Values from experiment

Task: give the experimental result for Al2O3 (R-3c, α-Al2O3, Hill average of single-crystal constants, 298 K).
Answer: longitudinal speed of sound 10.847 km/s

Q: What longitudinal speed of sound has been measured for Mg (hexagonal, along c, 293 K)?
A: 5.84 km/s.

Q: What longitudinal speed of sound has been measured for Pd (along [100], 293 K)?
A: 4.28 km/s.

Q: What longitudinal speed of sound has been measured for C (diamond, along [111], 293 K)?
A: 18.6 km/s.

Q: What longitudinal speed of sound has been measured for RbCl (298 K)?
A: 3.07 km/s.

Task: give the experimental result for NaCl (polycrystal, halite, pore-free evaporite rock, mean value).
Answer: longitudinal speed of sound 4.57 km/s

Q: What longitudinal speed of sound has been measured for BaSO4 (Pnma, barite)?
A: 4.29 km/s.

Task: give the experimental result for MgO (along [001], 296 K).
Answer: longitudinal speed of sound 9.0959 km/s

Q: What longitudinal speed of sound has been measured for LiF (Fm-3m, polycrystal, NaCl structure, derived from elastic constants and density, VRH average)?
A: 7.149 km/s.

Q: What longitudinal speed of sound has been measured for As2Se3 (amorphous)?
A: 2.25 km/s.

Q: What longitudinal speed of sound has been measured for CdTe?
A: 3.08 km/s.

Task: give the experimental result for CaMg(CO3)2 (dolomite, isotropic polycrystalline average).
Answer: longitudinal speed of sound 7.05 km/s